[lab-measured] Dy: Curie-Weiss temperature = 151 K
[lab-measured] GdRhPb (P-62m, ZrNiAl type, Curie-Weiss fit above 50 K, 0.1 T, along a): Curie-Weiss temperature = 10 K
[lab-measured] MnSe0.8Te0.2 (Fm-3m, NaCl type): Curie-Weiss temperature = -330 K
[lab-measured] Ce2Zn17 (Th2Zn17 type, in the basal plane): Curie-Weiss temperature = -100 K